Experimental results

[lab-measured] K2Al4(Al2Si6O20)(OH)4 (muscovite, natural mica): Young's modulus = 172 GPa
[lab-measured] Mo (wire filament): Young's modulus = 331 GPa
[lab-measured] Si (3-5 um thick SOI layer, along [110]): Young's modulus = 169.2 GPa
[lab-measured] Ba(Mg0.33Ta0.67)O3 (ceramic, minor secondary phases present): Young's modulus = 186 GPa
[lab-measured] Si (Fd-3m, diamond, along [111]): Young's modulus = 199 GPa
[lab-measured] K (bcc, computed from single-crystal elastic constants, along [111]): Young's modulus = 4.7 GPa
[lab-measured] In0.005PbSe (polycrystal, hot-pressed): Young's modulus = 65.9 GPa
[lab-measured] Mo3Si: Young's modulus = 304.11 GPa
[lab-measured] AuSn4 (Aea2, polycrystal, bulk cast sample, annealed): Young's modulus = 71 GPa
[lab-measured] CaHPO4(H2O)2: Young's modulus = 63.3 GPa
[lab-measured] Cu (along [110]): Young's modulus = 131 GPa
[lab-measured] Te (helical chain, in the basal plane, 300 K): Young's modulus = 24 GPa